NaF | experimental | Schottky defect formation energy 2.42 eV
RbN3 | experimental | Schottky defect formation energy 1.7 eV
KI | experimental | Schottky defect formation energy 2.21 eV
PbS | experimental | Schottky defect formation energy 1.75 eV
NaI | experimental | Schottky defect formation energy 2 eV
LiF | experimental | Schottky defect formation energy 2.34 eV
TlCl (Pm-3m, CsCl type, per Schottky pair) | experimental | Schottky defect formation energy 1.3 eV
NaCl (from intrinsic and extrinsic slopes) | experimental | Schottky defect formation energy 2.2 eV